Laboratory data

Task: give the experimental result for Pr0.5Ca0.5MnO3 (Mn4+ site, charge-ordered state, for Mn).
Answer: ordered moment 2.56 μB